[lab-measured] EuBaSrCu3O6.9 (tetragonal, oxygen content approximate): superconducting temperature = 80 K
[lab-measured] Mo3Os: superconducting temperature = 12 K
[lab-measured] Nb3.28Ge0.72: superconducting temperature = 5.5 K
[lab-measured] V15Nb30Mo30Ir10Pt15 (Pm-3n, A15): superconducting temperature = 4.5 K
[lab-measured] LuMo6Se8 (PbMo6S8 type): superconducting temperature = 6.2 K
[lab-measured] Ta (bulk, at one atmosphere): superconducting temperature = 4.4 K
[lab-measured] Y2Ba4Cu7O14.8: superconducting temperature = 40 K
[lab-measured] HgBa2CuO4 (Hg-1201, optimally doped): superconducting temperature = 96 K
[lab-measured] BaBi3 (zero magnetic field): superconducting temperature = 5.7 K
[lab-measured] ZrN (Fm-3m, NaCl type): superconducting temperature = 11 K
[lab-measured] YBa2Cu3O6.67 (polycrystal, orthorhombic, transition midpoint): superconducting temperature = 52 K
[lab-measured] FeSe (P4/nmm, tetragonal, PbO type, zero resistance, Se-deficient FeSe1-x): superconducting temperature = 8 K
[lab-measured] Pb0.7In0.3Sr2Y0.2Ca0.8Cu2O7: superconducting temperature = 54 K
[lab-measured] Ti0.5Zr0.5 (midpoint of specific heat jump): superconducting temperature = 1.6 K
[lab-measured] CePt3Si (bulk onset, zero field; resistive transition is higher): superconducting temperature = 0.46 K
[lab-measured] Ge2Zr (oC12 (ZrSi2 type)): superconducting temperature = 0.3 K